Laboratory data

Task: give the experimental result for La0.8Sr0.2MnO3 (ceramic, approximate, oxygen content near 3).
Answer: Curie temperature 335 K

Task: give the experimental result for Ca2FeMoO6 (approximate, ferrimagnetic).
Answer: Curie temperature 400 K

Task: give the experimental result for Eu0.966Gd0.034O.
Answer: Curie temperature 135 K

Q: What Curie temperature has been measured for Pd0.9895Mn0.0105?
A: 3.9 K.

Q: What Curie temperature has been measured for Dy (spiral to ferromagnet, first order)?
A: 85 K.

Q: What Curie temperature has been measured for NiCr2O4 (spinel)?
A: 60 K.

Q: What Curie temperature has been measured for BiMnO3?
A: 103 K.

Task: give the experimental result for LuFe4B.
Answer: Curie temperature 567 K